Values from experiment

formula & method & defect level above the valence band [meV] \\
\hline
ZnSe (acceptor, for N) & experiment & 100 \\